Reported measurements

In the laboratory, SiO2 (α-quartz, unirradiated, 10 K) shows a thermal conductivity of 1000 W/(m K). In the laboratory, Gd2Zr2O7 (Fd-3m, ceramic, pyrochlore, 1073 K) shows a thermal conductivity of 1.6 W/(m K). In the laboratory, Fe2O3 (haematite, along c, 298 K) shows a thermal conductivity of 12 W/(m K). According to lab measurements, Cd (at 0 or 20 C, along c, 293 K) has a thermal conductivity of 84 W/(m K). In the laboratory, SiC (β, 400 K) shows a thermal conductivity of 121 W/(m K). In the laboratory, CdSb (p-type, 3-5e15 cm-3, along [001], 150 K) shows a thermal conductivity of 3 W/(m K). In the laboratory, SiC (ceramic, 1623 K) shows a thermal conductivity of 29 W/(m K). According to lab measurements, AlN (film, 30 nm thick sputtered film, approximate) has a thermal conductivity of 2.5 W/(m K).